The band gap of AgTlSe2 (0.72 eV) is narrower than that of Tl2S (1.2 eV).